{"formula": "Fe2O3 (powder, γ, inverse spinel, acicular submicron recording particles)", "source": "experimental", "saturation magnetisation [T]": 0.4}
{"formula": "Y3Fe4.67Al0.33O12 (Ia-3d, polycrystal, garnet)", "source": "experimental", "saturation magnetisation [T]": 0.12}